Laboratory data

By experiment, one obtains for Ti6O11 (0 K) a cohesive energy of 6.5652 eV per atom.
By experiment, one obtains for ZrI4 a cohesive energy of 3.13 eV per atom.
By experiment, one obtains for Li (standard sublimation enthalpy) a cohesive energy of 1.65 eV per atom.
Measurements on SnSe2 yield a cohesive energy of 3.03 eV per atom.
Measurements on In (heat of sublimation at 298 K, 298 K) yield a cohesive energy of 2.49 eV per atom.
Measurements on Pd (heat of sublimation) yield a cohesive energy of 3.9 eV per atom.
Measurements on Pb (0 K) yield a cohesive energy of 1.99 eV per atom.
Measurements on Sm2O3 (0 K) yield a cohesive energy of 6.1844 eV per atom.